Reported measurements

Q: What formation enthalpy has been measured for LiH (298 K)?
A: -23 kcal/mol.

Q: What formation enthalpy has been measured for BeCl2?
A: -119 kcal/mol.

Q: What formation enthalpy has been measured for BiI (298 K)?
A: -13 kcal/mol.

Task: give the experimental result for CaCO3 (aragonite, 298 K).
Answer: formation enthalpy -290 kcal/mol

Task: give the experimental result for HfC (298 K).
Answer: formation enthalpy -54 kcal/mol

Q: What formation enthalpy has been measured for LuCl3 (298 K)?
A: -226 kcal/mol.

Task: give the experimental result for BeB6 (298 K).
Answer: formation enthalpy -26 kcal/mol

Task: give the experimental result for KF (291 K).
Answer: formation enthalpy -135 kcal/mol

Q: What formation enthalpy has been measured for Cs2PuCl6 (298 K)?
A: -467 kcal/mol.

Q: What formation enthalpy has been measured for HgO (hexagonal, 298 K)?
A: -21 kcal/mol.

Task: give the experimental result for CdAl2O4 (298 K).
Answer: formation enthalpy -459 kcal/mol

Q: What formation enthalpy has been measured for NiCl2(H2O)2 (298.15 K)?
A: -220 kcal/mol.

Q: What formation enthalpy has been measured for Ta5Si3 (298 K)?
A: -87 kcal/mol.

Q: What formation enthalpy has been measured for TiO2 (P42/mnm, rutile)?
A: -220 kcal/mol.

Task: give the experimental result for CaAl2Si2O8 (anorthite, triclinic, 298 K).
Answer: formation enthalpy -1010 kcal/mol

Task: give the experimental result for Cr3C2 (Pnma, orthorhombic D5_10 type, 298 K).
Answer: formation enthalpy -21 kcal/mol